Experimental results

Task: give the experimental result for TiN (ceramic).
Answer: Young's modulus 390 GPa